Task: give the experimental result for Ba0.1La0.9CoO3 (relative to Fe metal; low-energy line, low-spin trivalent and tetravalent sites, for Fe, 720 K).
Answer: isomer shift 0.16 mm/s

Task: give the experimental result for Gd2Fe14B (4f site, center shift against 155Eu in Pd source, for Gd, 120 K).
Answer: isomer shift 0.226 mm/s

Task: give the experimental result for NaI (127I, relative to ZnTe, for I).
Answer: isomer shift 0.14 mm/s

Task: give the experimental result for (NH4)2SnCl2Br2(H2O) (relative to BaSnO3 source at room temperature, for Sn, 80 K).
Answer: isomer shift 3.66 mm/s